Laboratory data

InSb (cubic) by measurement -> elastic constant C12 37.4 GPa
Si (Fd-3m, diamond) by measurement -> elastic constant C12 63.94 GPa
NaCl (Fm-3m, NaCl type) by measurement -> elastic constant C12 13.7 GPa
Pt (Fm-3m, fcc) by measurement -> elastic constant C12 254 GPa